Experimental results

Task: give the experimental result for CsI (CsCl type).
Answer: linear thermal expansion coefficient 48.6 10⁻⁶/K

Task: give the experimental result for BPO4 (I-4, powder, low-cristobalite type, along a, 298 to 1173 K).
Answer: linear thermal expansion coefficient 12.9 10⁻⁶/K

Q: What linear thermal expansion coefficient has been measured for Pd (polycrystal, 289 to 1273 K)?
A: 13.8 10⁻⁶/K.

Q: What linear thermal expansion coefficient has been measured for KY(WO4)2 (C2/c, along g (optical indicatrix axis))?
A: 16 10⁻⁶/K.

Task: give the experimental result for Bi (273 to 543 K).
Answer: linear thermal expansion coefficient 14.6 10⁻⁶/K

Q: What linear thermal expansion coefficient has been measured for Cu (annealed)?
A: 17.7 10⁻⁶/K.

Task: give the experimental result for LiAlSi2O6 (β-spodumene, listed at 1200 °C, unclear if mean from room temperature).
Answer: linear thermal expansion coefficient 0.9 10⁻⁶/K

Q: What linear thermal expansion coefficient has been measured for Li2Al2Si2O8 (β-eucryptite, 298 to 1273 K)?
A: -6.2 10⁻⁶/K.

Task: give the experimental result for ZnS (polycrystal, vapor deposited, 773 K).
Answer: linear thermal expansion coefficient 7 10⁻⁶/K

Q: What linear thermal expansion coefficient has been measured for K (300 K)?
A: 79.6 10⁻⁶/K.

Task: give the experimental result for Al2TiO5 (mean linear, 298 to 1273 K).
Answer: linear thermal expansion coefficient -1.9 10⁻⁶/K

Q: What linear thermal expansion coefficient has been measured for Al5BO9 (ceramic, along b, 777 to 1473 K)?
A: 7.11 10⁻⁶/K.

Task: give the experimental result for Be (polycrystal, extruded).
Answer: linear thermal expansion coefficient 11.5 10⁻⁶/K

Q: What linear thermal expansion coefficient has been measured for MgO (ceramic, mean, from total elongation 0-1000 °C, 273 to 1273 K)?
A: 13.9 10⁻⁶/K.

Task: give the experimental result for La7Sr3Si6O24 (ceramic, apatite, 373 to 1273 K).
Answer: linear thermal expansion coefficient 8.9 10⁻⁶/K

Task: give the experimental result for InN (along c).
Answer: linear thermal expansion coefficient 2.9 10⁻⁶/K

Q: What linear thermal expansion coefficient has been measured for Ta5Si3 (P63/mcm, D8_8, along a, 293 to 1273 K)?
A: 6.3 10⁻⁶/K.

Task: give the experimental result for Y0.9Ca0.1CrO3.
Answer: linear thermal expansion coefficient 8.9 10⁻⁶/K

Task: give the experimental result for SrZrO3 (298 to 773 K).
Answer: linear thermal expansion coefficient 8.84 10⁻⁶/K

Q: What linear thermal expansion coefficient has been measured for CsH2AsO4 (along c)?
A: 49 10⁻⁶/K.

Task: give the experimental result for Cr0.95V0.05 (Im-3m, bcc, 293 K).
Answer: linear thermal expansion coefficient 7.9 10⁻⁶/K

Q: What linear thermal expansion coefficient has been measured for Au (300 K)?
A: 15 10⁻⁶/K.

Task: give the experimental result for BN (F-43m, zincblende, 273 to 673 K).
Answer: linear thermal expansion coefficient 3.5 10⁻⁶/K

Task: give the experimental result for Cu (electrolytic copper conductor wire).
Answer: linear thermal expansion coefficient 17 10⁻⁶/K